{"formula": "Mg3Si4O10(OH)2 (talc)", "source": "measured", "density [g/cm³]": 2.8}
{"formula": "C (P63/mmc, lonsdaleite)", "source": "measured", "density [g/cm³]": 3.5}
{"formula": "NiAs (nicolite)", "source": "measured", "density [g/cm³]": 7.8}
{"formula": "HfC (NaCl type)", "source": "measured", "density [g/cm³]": 13}
{"formula": "Ca2Al2Si3O10(OH)2 (prehnite)", "source": "measured", "density [g/cm³]": 2.8}
{"formula": "AgFe2S3 (Pmmm, argentopyrite, orthorhombic, 298 K)", "source": "measured", "density [g/cm³]": 4.3}
{"formula": "Ca4Mg(AsB6O11(OH)6)2(H2O)14 (P21/c, teruggite, measured specific gravity)", "source": "measured", "density [g/cm³]": 2.2}
{"formula": "Ca2Mg5Si8O22(OH)2 (tremolite, at STP)", "source": "measured", "density [g/cm³]": 3}